Experiment gives Cu3As (at 600 nm, domeykite, approximate values) a reflectance of 48 %. Experiment gives Ag3SbS3 (R3c, at 700 nm, pyrargyrite, R1, lower of two polarised reflectances) a reflectance of 22.9 %. Experiments find that Co (at 1240 nm, in the basal plane) has a reflectance of 72.1 %. Experiment gives NiAsS (gersdorffite, white light, natural mineral, mean value) a reflectance of 47.5 %. Experiment gives CoAsS (at 1000 nm, cobaltite, natural mineral, mean value, unpolarised light) a reflectance of 49.9 %. Experiment gives Cu3(CO3)2(OH)2 (at 546 nm, azurite, R1, minimum polarised reflectance, in air) a reflectance of 8.8 %. Experiment gives Fe2TiO4 (Fd-3m, at 470 nm, ulvöspinel, inverse spinel) a reflectance of 17 %. Experiments find that GaP (at 20000 nm, polished surface) has a reflectance of 18 %. Experiments find that Rh (film, at 250 nm, vacuum-sublimed surface) has a reflectance of 60 %. Experiment gives Cu9Fe9S16 (P-42m, at 580 nm, mooihoekite) a reflectance of 37.8 %. Experiments find that Co (at 589 nm, derived from measured n and k) has a reflectance of 68 %. Experiments find that CaMnSiO4 (at 589 nm, glaucochroite, maximum over orientations) has a reflectance of 7.1 %. Experiment gives Ir (at 650 nm, specular) a reflectance of 75 %. Experiment gives Au (film, at 1060 nm, typical mirror coating on glass) a reflectance of 98.2 %. Experiment gives CaTiO3 (Pnma, at 470 nm, perovskite, natural mineral) a reflectance of 17.8 %. Experiments find that PbAgSb3S6 (at 400 nm, R2, maximum polarisation) has a reflectance of 42.3 %.